Experimental results

KCl (373 K) by measurement -> thermal conductivity 4.94 W/(m K)
LaSc3(BO3)4 (monoclinic, Nd-doped) by measurement -> thermal conductivity 2.8 W/(m K)
LaCrO3 (ceramic, perovskite, 1273 K) by measurement -> thermal conductivity 4 W/(m K)
SiO2 (quartz, in the basal plane, 573 K) by measurement -> thermal conductivity 3.51 W/(m K)
I2 (297.55 K) by measurement -> thermal conductivity 0.4212 W/(m K)
Cu0.686Zn0.314 (approximate; composition converted from weight percent, 77 K) by measurement -> thermal conductivity 48 W/(m K)
TiO2 (polycrystal, 800 K) by measurement -> thermal conductivity 3.94 W/(m K)
Mg by measurement -> thermal conductivity 173 W/(m K)